formula, source, refractive index
"LiAlO2 (P41212, at 633 nm, γ, in the basal plane)", lab-measured, 1.6197